Reported measurements

Ga2O3 (C2/m, β, approximate value) | lab-measured | band gap 4.8 eV
GaPO4 (film, trigonal α, ultrathin 2D film, about 1.1 nm (one unit cell) thick, EELS) | lab-measured | band gap 6.9 eV
Hg5In2Te8 (thermal gap, transport) | lab-measured | band gap 0.7 eV
ZnTe (bulk, experimental) | lab-measured | band gap 2.1 eV
Pb5S2I6 | lab-measured | band gap 1.8 eV
Mn15Si26 (thermal gap from intrinsic region, corrected for MnSi precipitates, Hall coefficient slope, 900 to 1200 K) | lab-measured | band gap 0.7 eV
In2O3 (Ia-3, cubic bixbyite, indirect) | lab-measured | band gap 2.9 eV
Pb2P2Se6 (indirect) | lab-measured | band gap 1.9 eV
P (black, direct, bulk) | lab-measured | band gap 0.3 eV
GaSb (near room temperature) | lab-measured | band gap 0.7 eV
BaTiO3 | lab-measured | band gap 3.2 eV
LaOCuS (P4/nmm, ZrCuSiAs type) | lab-measured | band gap 3.1 eV
PdSe2 (monolayer, indirect) | lab-measured | band gap 1.4 eV
GaN (P63mc, wurtzite, 0 K value from Varshni fit, 0 K) | lab-measured | band gap 3.5 eV
Bi4Ti3O12 | lab-measured | band gap 2.9 eV
CdS (hexagonal, bulk, approximate value) | lab-measured | band gap 2.5 eV
Si (indirect, from fit of gap against temperature, 0 K) | lab-measured | band gap 1.2 eV
SiC (P63mc, 4H, excitonic gap, Eg minus exciton binding energy, 2 K) | lab-measured | band gap 3.3 eV
K3Sb (film, p-type) | lab-measured | band gap 1.4 eV
Ba2Bi3Nb2O11Cl (Sillén-Aurivillius n = 2) | lab-measured | band gap 2.6 eV
CuSbS2 (film, chalcostibite, p-type) | lab-measured | band gap 1.5 eV
BiOIO3 | lab-measured | band gap 3.2 eV
GaAs (direct, corrected for exciton absorption, optical absorption, 90 K) | lab-measured | band gap 1.5 eV
Se | lab-measured | band gap 1.8 eV
GaAs (F-43m, sphalerite, 298 K) | lab-measured | band gap 1.4 eV
ZnSnP2 (I-42d, chalcopyrite) | lab-measured | band gap 1.7 eV
Cr2S3 | lab-measured | band gap 0.9 eV
InSb (F-43m, zincblende, conduction-band minimum at Gamma, 298 K) | lab-measured | band gap 0.2 eV
AlAs (indirect (X), 300 K) | lab-measured | band gap 2.1 eV
BiOI (tetragonal matlockite (PbFCl type)) | lab-measured | band gap 1.8 eV
Ta2O5 (approximate value) | lab-measured | band gap 4.0 eV
P (black phosphorus, direct, approximate, 15 nm thick flake) | lab-measured | band gap 0.3 eV